compound & method & unit cell \\
\hline
Pr2O3 (cubic) & experiment & a = 11.138 Å \\
K5Tl3F14 (P4/mnc, chiolite type) & experiment & a = 8.112 Å, c = 11.802 Å \\
Fe7C3 (orthorhombic) & experiment & a = 4.537 Å, b = 6.892 Å, c = 11.913 Å \\
K3HP2O7(H2O)3 & experiment & a = 6.114 Å, b = 10.35 Å, c = 16.97 Å \\
CaPrCoO4 (I4/mmm, K2NiF4 type) & experiment & a = 3.749 Å, c = 12.244 Å \\
CdS (F-43m, film, cubic (zincblende), chemical bath deposited on ITO, as deposited) & experiment & a = 5.775 Å \\
U2N2Se (P-3m1, hexagonal La2O3 type) & experiment & a = 3.862 Å, c = 6.856 Å \\
GdHg3 (P63/mmc, Ni3Sn type) & experiment & a = 6.591 Å, c = 4.889 Å \\